| compound | Debye temperature [K], experimental |
|---|---|
| Ir (moderate-temperature value) | 430 |
| CsCl (Pm-3m, CsCl structure, from room-temperature elastic constants, elastic, 298 K) | 159 |
| Pt (from low-temperature heat capacity, calorimetric) | 240 |
| Cu (fit over the temperature range, calorimetric, 14 to 773 K) | 315 |
| NaCl (mostly from low-temperature calorimetry) | 308 |
| ThNi5 (polycrystal, calorimetric) | 366 |
| Pb (for T near half the Debye temperature, calorimetric) | 85 |
| Be (hexagonal) | 1030 |